Consider AgAlS2, which has a bandgap of around 3.13 eV.

NbPbS3 is metallic, so its bandgap is 0 eV.